Measurements on PbTe0.797Se0.2I0.003 (Fm-3m, rock salt, lattice part, n-type, approximate, 298 K) yield a thermal conductivity of 2.1 W/(m K). Measurements on Au (99.999% pure, 573 K) yield a thermal conductivity of 304.71 W/(m K). Measurements on Si (cubic, 298 K) yield a thermal conductivity of 142 W/(m K). By experiment, one obtains for Cu (77 K) a thermal conductivity of 480 W/(m K). By experiment, one obtains for H2O (ice) a thermal conductivity of 2.2 W/(m K). By experiment, one obtains for Ba8Si46 (Pm-3n, clathrate-I, approximate value, 298 K) a thermal conductivity of 1.7 W/(m K). Measurements on W (773 K) yield a thermal conductivity of 133 W/(m K). By experiment, one obtains for ThO2 (cubic, 373 K) a thermal conductivity of 8.5 W/(m K). Measurements on Mo (298 K) yield a thermal conductivity of 134 W/(m K). By experiment, one obtains for Ta (2000 K) a thermal conductivity of 60 W/(m K). By experiment, one obtains for Pb0.99In0.01Te (film, 3e+18 carriers per cm³, n-type, polycrystalline film, total, 300 K) a thermal conductivity of 1.5 W/(m K). By experiment, one obtains for Sc (polycrystal, 173.2 K) a thermal conductivity of 15 W/(m K). Measurements on C (monolayer, graphene, CVD-grown, approximate, in the basal plane) yield a thermal conductivity of 2500 W/(m K). By experiment, one obtains for Al2O3 (R-3c, corundum, in the basal plane, 298 K) a thermal conductivity of 31.2 W/(m K). By experiment, one obtains for Fe (Im-3m, bcc, high-purity iron, 273 to 373 K) a thermal conductivity of 78.2 W/(m K). Measurements on Sn (273 to 373 K) yield a thermal conductivity of 62.8 W/(m K). Measurements on B4C (hexagonal, 293 to 698 K) yield a thermal conductivity of 21 W/(m K). Measurements on Al2O3 (ceramic, 298 K) yield a thermal conductivity of 26 W/(m K). By experiment, one obtains for Ni (fcc, 298 K) a thermal conductivity of 92 W/(m K). By experiment, one obtains for Cu (373 K) a thermal conductivity of 392.8 W/(m K). Measurements on Pd (293 K) yield a thermal conductivity of 67.41 W/(m K). Measurements on BiCuSeO (polycrystal, 298 K) yield a thermal conductivity of 1 W/(m K). Measurements on Al6Si2O13 (ceramic, mullite, dense ceramic, 373 K) yield a thermal conductivity of 6.07 W/(m K). By experiment, one obtains for Au (highest-purity specimen, 600 K) a thermal conductivity of 304 W/(m K). By experiment, one obtains for SiO2 (α-quartz, in the basal plane, 373 K) a thermal conductivity of 5.48 W/(m K). Measurements on SiC (ceramic, 298 K) yield a thermal conductivity of 84 W/(m K). Measurements on SiC (ceramic, 773 K) yield a thermal conductivity of 68 W/(m K). By experiment, one obtains for Gd (along c, 200 K) a thermal conductivity of 11.2 W/(m K). By experiment, one obtains for Sb (solid at melting point, 904 K) a thermal conductivity of 17 W/(m K). By experiment, one obtains for Mo (from heat flux at 100 K/cm gradient) a thermal conductivity of 138 W/(m K). By experiment, one obtains for Sn (solid at the melting point) a thermal conductivity of 56 W/(m K). Measurements on AlN (P63mc, ceramic, wurtzite, translucent, >99.5% purity, 298 K) yield a thermal conductivity of 140 W/(m K).